Laboratory data

Experiment gives U (polycrystal, γ, for Fe, 1060 to 1263 K) an activation energy of diffusion of 12 kcal/mol.
Experiment gives Fe (polycrystal, α, paramagnetic, for Co, 1073 to 1177 K) an activation energy of diffusion of 68.3 kcal/mol.
Experiments find that MgAl2O4 (spinel, for Mg) has an activation energy of diffusion of 86 kcal/mol.
Experiment gives Ni (polycrystal, for V, 1073 to 1573 K) an activation energy of diffusion of 66.5 kcal/mol.
Experiment gives Fe (α and δ, single crystals and polycrystals, for Co, 1040 to 1794 K) an activation energy of diffusion of 61.4 kcal/mol.
Experiments find that ZnFe2O4 (for Zn) has an activation energy of diffusion of 82 kcal/mol.
Experiment gives U (polycrystal, gamma, for Nb, 1064 to 1375 K) an activation energy of diffusion of 39.65 kcal/mol.
Experiments find that Cd (hcp, for Cd, along c) has an activation energy of diffusion of 18.2 kcal/mol.
Experiment gives Pb (fcc, 2 at% Sn, for Sn, 518 to 558 K) an activation energy of diffusion of 26.2 kcal/mol.
Experiment gives BeO (polycrystal, for Be, 1373 to 2073 K) an activation energy of diffusion of 63 kcal/mol.
Experiment gives Pr (P63/mmc, polycrystal, dhcp, for Co, 885 to 1039 K) an activation energy of diffusion of 16.4 kcal/mol.
Experiments find that Ta (true diffusion coefficient, free of surface effects, for H, 253 to 573 K) has an activation energy of diffusion of 3.23 kcal/mol.
Experiment gives U (Im-3m, γ, for Co) an activation energy of diffusion of 12.6 kcal/mol.
Experiment gives Ti (polycrystal, β, low-activation-energy term of two-exponential fit, for P, 1218 to 1873 K) an activation energy of diffusion of 24.1 kcal/mol.
Experiment gives SiO2 (quartz, for K, along c, 573 to 773 K) an activation energy of diffusion of 31.7 kcal/mol.
Experiments find that Fe2O3 (α, anhydrous, gas exchange, for O) has an activation energy of diffusion of 99.7 kcal/mol.
Experiment gives Pb (165 C to melting point, for Pb) an activation energy of diffusion of 24.8 kcal/mol.
Experiments find that V (Im-3m, bcc, low-temperature term of two-exponential fit, for V) has an activation energy of diffusion of 67.5 kcal/mol.
Experiment gives Fe0.9236Si0.0764 (from Zener relaxation, not a diffusion profile, for Si, 773 to 873 K) an activation energy of diffusion of 69 kcal/mol.
Experiments find that Ti (α, chemical diffusion, for N, 1173 to 1843 K) has an activation energy of diffusion of 45.25 kcal/mol.
Experiment gives Fe (Fm-3m, polycrystal, γ, for C, 1073 to 1673 K) an activation energy of diffusion of 34 kcal/mol.
Experiment gives Cd (P63/mmc, hcp, for Cd, along c) an activation energy of diffusion of 18.7 kcal/mol.
Experiments find that Ge (for Ni, 973 to 1123 K) has an activation energy of diffusion of 20.7 kcal/mol.
Experiments find that U0.39Zr0.61 (polycrystal, for U, 1173 to 1338 K) has an activation energy of diffusion of 40.3 kcal/mol.
Experiment gives W (Im-3m, bcc, for W) an activation energy of diffusion of 136 kcal/mol.
Experiments find that Pt (for Cu) has an activation energy of diffusion of 55.7 kcal/mol.
Experiment gives TaC (for C, 2373 to 2923 K) an activation energy of diffusion of 89.6 kcal/mol.
Experiment gives FeTi (polycrystal, for Fe, 1123 to 1373 K) an activation energy of diffusion of 57.2 kcal/mol.
Experiments find that Nb (polycrystal, for Ti, 1898 to 2348 K) has an activation energy of diffusion of 88.5 kcal/mol.
Experiments find that Fe0.96Sb0.04 (chemical interdiffusion, for Sb, 1053 to 1223 K) has an activation energy of diffusion of 52.6 kcal/mol.
Experiments find that Ag (for Tl) has an activation energy of diffusion of 38 kcal/mol.
Experiments find that Al (for Zn, 630 to 926 K) has an activation energy of diffusion of 28.86 kcal/mol.